Values from experiment

[measured] Cu2HgI4 (β, extrinsic, from log(σT) vs 1/T, for Cu, 300 to 344 K): activation energy of ionic conduction = 0.28 eV
[measured] Ag2HgI4 (F-43m, α, enthalpy of activation of motion, for Ag): activation energy of ionic conduction = 0.33 eV